formula & method & defect level above the valence band [meV] \\
\hline
Ge (for Ga) & experiment & 10.97 \\
Si (for Ga) & experiment & 72 \\